composition & method & bond length [Å] \\
\hline
CdSe (P63mc, wurtzite, to the one neighbour along the axis, for Cd-Se, along c) & experiment & 2.63 \\
Ho (P63/mmc, hcp, for Ho-Ho) & experiment & 3.52 \\
CrO3 (mean Cr-O distance, for Cr-O) & experiment & 1.673 \\
H2O (ice I, hydrogen-bonded oxygen-oxygen distance, for O-O) & experiment & 2.76 \\
ZrS3 (P21/m, ZrSe3 type, variant A, for S-S) & experiment & 2.09 \\
Y3Al5O12 (Ia-3d, garnet, octahedral Al site, for Al-O) & experiment & 1.938 \\
BaAl2O4 (hexagonal, mean in AlO4 tetrahedra, for Al-O) & experiment & 1.75 \\
Zn3(BO3)2 (C2/c, monoclinic, Zn(3)-O(5), second bond, for Zn-O) & experiment & 1.977 \\
Ba3Si4Ta6O26 (shortest Ba-O, Ba-O(4), for Ba-O) & experiment & 2.84 \\
La0.8Ca0.2Cr0.9Co0.1O3 (powder, orthorhombic perovskite, La-O2 bond, for La-O) & experiment & 2.4819 \\
KBr (Fm-3m, NaCl structure, half the experimental lattice constant, for K-Br) & experiment & 3.3 \\
TaO2 (rutile type, the four equal bonds of the octahedron, for Ta-O) & experiment & 2.03 \\
CoAs3 (Im-3, skutterudite, shorter edge of pnicogen ring, for As-As) & experiment & 2.478 \\
K2Cr2O7 (mean non-bridging Cr-O bond, for Cr-O) & experiment & 1.63 \\
ZnF2(Pb5(CrO4)3SiO4)2 (P-1, hemihedrite, Cr(2)-O(6), for Cr-O) & experiment & 1.6 \\
Na3As (hexagonal Na3As type, for Na-As) & experiment & 2.94 \\
Zn3V2O8 (mean metal-anion distance, for Zn-O) & experiment & 2.112 \\
Rb5I(I3)(BiI6)(H2O)2 (R-3m, within triiodide ion, for I-I) & experiment & 2.94 \\
Re2O7(H2O)2 (P21/m, shortest Re-O, tetrahedral Re(2)-O(5), for Re-O) & experiment & 1.73 \\
Cs2Re3Br11 (involving halogen-deficient Re atom, for Re-Re) & experiment & 2.433 \\
SbBr3 (one short intramolecular bond, for Sb-Br) & experiment & 2.46 \\
CuSO4(H2O)5 (water 4, H1, for O-H) & experiment & 0.96 \\
ZnO (for Zn-O) & experiment & 1.97 \\
La2CuO4 (within the CuO2 sheet, for Cu-O) & experiment & 1.905 \\